[measured] Si3W5 (tI32): unit cell = a = 9.56 Å
[measured] W2C (β'' (hexagonal)): unit cell = a = 5.184 Å, c = 4.721 Å
[measured] CuMgBi (filled zincblende): unit cell = a = 6.256 Å
[measured] IrF3 (R-3c, VF3 type): unit cell = a = 4.93 Å, c = 13.83 Å
[measured] Mg1.8Fe0.2SiO4 (wadsleyite (β), monoclinic, hydrous, 2.4 wt% H2O, I2/m setting): unit cell = a = 5.7 Å, b = 11.502 Å, c = 8.267 Å
[measured] KCa2Na2Nb5O16: unit cell = a = 3.863 Å, b = 3.882 Å, c = 45 Å
[measured] DyCuSn (P63/mmc, CaIn2 type): unit cell = a = 4.5 Å, c = 7.245 Å
[measured] Ti0.99C0.01 (P63/mmc, α, 1 at.% C in solid solution): unit cell = a = 2.954 Å, c = 4.696 Å
[measured] Ce0.9Rh4Sb10.2Sn1.8 (Im-3, filled skutterudite): unit cell = a = 9.265 Å
[measured] ZnTe (F-43m, zincblende, 298 K): unit cell = a = 6.104 Å
[measured] KC60 (Fm-3m, rock salt): unit cell = a = 14.07 Å
[measured] Ca4Si6O15(OH)2(H2O)5 (tobermorite-11A): unit cell = a = 6.735 Å, b = 7.385 Å, c = 22.487 Å
[measured] CaMg2 (P63/mmc, MgZn2 type (C14)): unit cell = a = 6.22 Å, c = 10.1 Å
[measured] Pb3SO6 (γ, orthorhombic, 973 K): unit cell = b = 11.969 Å
[measured] PbTe (powder): unit cell = a = 6.461 Å
[measured] NbN (Fm-3m, NaCl type, 298 K): unit cell = a = 4.394 Å